Laboratory data

| formula | density [g/cm³], experimental |
|---|---|
| Ni2P | 7.2 |
| Ga2Se | 5.024 |